compound & method & Néel temperature [K] \\
\hline
UPt3 (small-moment antiferromagnetic order) & experiment & 5 \\
Ni(OH)2 (bulk) & experiment & 26 \\
MnS2 (Pa-3, hauerite, pyrite type, first-order transition) & experiment & 48 \\
RbMnF4(H2O) (C2/c, canted antiferromagnet (weak ferromagnetism)) & experiment & 7.3 \\
Ce2Zn17 (Th2Zn17 type) & experiment & 1.6 \\
Cd2Ru2O7 (pyrochlore) & experiment & 85 \\
TmRh4B4 (zero field, order at least partially antiferromagnetic) & experiment & 0.4 \\
NiTa3S6 & experiment & 120 \\
CeTl3 (Pm-3m, AuCu3 type) & experiment & 3.8 \\
FeGe (P213, B20, helimagnetic ordering, bulk) & experiment & 278 \\
V1.92Cr0.08O3 (approximate) & experiment & 170 \\
Au2Mn1.25In0.75 & experiment & 233 \\
RbFeBr3 (three-dimensional ordering, approximate) & experiment & 5.5 \\
YbRh2(Si0.95Ge0.05)2 (nominal 5% Ge doping) & experiment & 0.02 \\
La0.5Sr1.5MnO4 (K2NiF4 type) & experiment & 110 \\
GdBa2Cu3O7 (orthorhombic 123, Gd spin ordering; oxygen content given only as 6+delta) & experiment & 2.2 \\
NdBa2Cu3O6.94 (powder, Nd sublattice ordering, 3-D) & experiment & 0.53 \\
NdSe (Fm-3m, cubic) & experiment & 14 \\
LiCu2O2 (onset of AF1 phase, upper of two transitions) & experiment & 24 \\
LaCrO3 & experiment & 295 \\
NpAs & experiment & 175 \\
LiFeO2 (β) & experiment & 42 \\
EuCo2P2 & experiment & 66 \\
Nd (ordering on hexagonal sites, basal plane modulation) & experiment & 19 \\